Experimental results

NaSn16Pb2BiTe20 (polycrystal, cubic) | lab-measured | unit cell a = 6.342 Å
U2Ni2Si7 (powder) | lab-measured | unit cell a = 3.964 Å, b = 20.85 Å, c = 3.964 Å